Reported measurements

formula, source, work function [eV]
Yb (approximate value), lab-measured, 2.6
Fe (average value), lab-measured, 4.4
"Ag (polycrystal, 873 K)", lab-measured, 4.6
"K (Im-3m, A2 (bcc))", lab-measured, 2.2